Experimental results

formula	cohesive energy (lab-measured) [kJ/mol]
C (Fd-3m, diamond, enthalpy of atomization)	717
Ta (bcc, heat of atomization at 298 K, 298 K)	781
Os (enthalpy of atomisation at 298 K, from standard state, 298 K)	787
Cr (heat of sublimation at 25 C, 298 K)	397
AlCl3 (enthalpy of atomisation at 298.15 K, 298 K)	1395.6
Tm (heat of sublimation at 298 K, 298 K)	232.2
Ag (bulk heat of sublimation)	284.9
Ba (standard atomisation enthalpy at 298 K, 298 K)	178
Ni (standard enthalpy of atomisation, 298 K)	430
Pa (atomisation enthalpy)	570
Au (heat of atomization at 298 K, 298 K)	368
Sn (enthalpy of atomisation at 298.15 K, 298 K)	300.7
Cd (standard enthalpy of atomisation at 298 K, 298 K)	112
Pu (sublimation enthalpy)	350
Th (fcc)	598
Lu (enthalpy of atomization)	428
Ho (hcp, atomization enthalpy at 298.15 K, not 0 K, 298.15 K)	301
Te (standard enthalpy of atomisation, 298 K)	197
Co (enthalpy of formation of monatomic gas)	425
Pb (atomization enthalpy at 298 K, 298 K)	195
As (sublimation enthalpy to atoms at 298 K, 298 K)	302.5
Mg (sublimation energy)	145
Rb (standard sublimation enthalpy to gaseous atoms)	85.8
La (enthalpy of atomization)	423
Po (atomisation enthalpy at 298 K, 298 K)	144.1
Al (atomisation enthalpy at 298.15 K, 298 K)	326.4
Na (standard sublimation enthalpy)	108.7
Ag (extrapolated to the melting point)	262
Ir (atomisation enthalpy)	665.3
Al	322.2
Ti (heat of atomisation)	470
Ga (standard atomisation enthalpy)	289